Measured properties

Experiment gives V3Si a Poisson's ratio of 0.298.
Experiment gives W (-S12/S11 from single-crystal elastic constants, along [100], 298 K) a Poisson's ratio of 0.28.
Experiments find that W (2273 K) has a Poisson's ratio of 0.29.
Experiment gives SiO2 (amorphous, fused silica, 293 K) a Poisson's ratio of 0.164.
Experiments find that B4C (polycrystal) has a Poisson's ratio of 0.16.
Experiments find that Pt0.899Ir0.101 (1073 K) has a Poisson's ratio of 0.389.
Experiments find that Al2O3 (ceramic, 99.5% Al2O3 substrate) has a Poisson's ratio of 0.2.
Experiment gives Hf (polycrystal, 97% Hf, 2.8% Zr) a Poisson's ratio of 0.3.
Experiments find that Th (polycrystal, derived from measured Young's and shear moduli, 298 K) has a Poisson's ratio of 0.25.
Experiments find that B4C (ceramic, hot-pressed, 97% purity, about 99% dense, unstressed, 298 K) has a Poisson's ratio of 0.188.
Experiments find that Cr2GeC (polycrystal) has a Poisson's ratio of 0.29.
Experiment gives V (293 K) a Poisson's ratio of 0.36.
Experiments find that Fe (bcc) has a Poisson's ratio of 0.3.
Experiments find that AlN (ceramic, hot pressed, 1% porosity) has a Poisson's ratio of 0.238.
Experiment gives Sc (polycrystal, 298 K) a Poisson's ratio of 0.27.
Experiment gives Gd2O3 (293 K) a Poisson's ratio of 0.276.